## NaCl (high impurity concentration limit, for Sr, 773 to 1003 K)
Measured results
activation energy of diffusion: 1.25 eV

## Sn (for Sn, along c)
Measured results
activation energy of diffusion: 1.11 eV

## AgCl (for Mn, 573 to 703 K)
Measured results
activation energy of diffusion: 1.27 eV

## Fe (α, for N)
Measured results
activation energy of diffusion: 0.76755 eV

## Si (neutral vacancy term, for As)
Measured results
activation energy of diffusion: 3.44 eV

## Si (intrinsic, for B)
Measured results
activation energy of diffusion: 3.6 eV

## Co (for H, 873 to 1423 K)
Measured results
activation energy of diffusion: 0.52 eV

## Hg0.8Cd0.2Te (fast component, low Hg pressure, vacancy mechanism, at fixed Hg pressure, for Hg, 623 to 773 K)
Measured results
activation energy of diffusion: 2.1 eV

## Pb (for Pb)
Measured results
activation energy of diffusion: 1.1247 eV

## Zn (for Zn, along c, 513 to 683 K)
Measured results
activation energy of diffusion: 0.939 eV

## CuI (γ, for I, 623 to 643 K)
Measured results
activation energy of diffusion: 1.96 eV

## PdH0.64 (α', above 230 K, for H)
Measured results
activation energy of diffusion: 0.21 eV

## NaCl (saturation range, Zn-predoped crystals, possible precipitation, for Zn)
Measured results
activation energy of diffusion: 0.52 eV

## NiO (lattice diffusion, via vacancies, for Ni)
Measured results
activation energy of diffusion: 2.56 eV

## RbF (only one region observed, trapping at vacancies likely, for Kr)
Measured results
activation energy of diffusion: 1.38 eV

## Ni (for D, 623 to 923 K)
Measured results
activation energy of diffusion: 0.399 eV

## Cu2S (high chalcocite, above 104 C, for Cu)
Measured results
activation energy of diffusion: 0.15 eV

## Nb (for V, 1898 to 2348 K)
Measured results
activation energy of diffusion: 3.91 eV

## NaAlSi3O8 (plagioclase, in air, for Li, along perpendicular to [010])
Measured results
activation energy of diffusion: 1.5132 eV

## SiO2 (amorphous, film, for B)
Measured results
activation energy of diffusion: 3.53 eV

## Cu (for Cu)
Measured results
activation energy of diffusion: 2.09 eV

## Si (for Bi, 1463 to 1667 K)
Measured results
activation energy of diffusion: 3.85 eV

## InP (F-43m, zincblende, for In, 1111 to 1253 K)
Measured results
activation energy of diffusion: 3.85 eV

## Si (self-interstitial contribution to self-diffusion only, for Si)
Measured results
activation energy of diffusion: 4.84 eV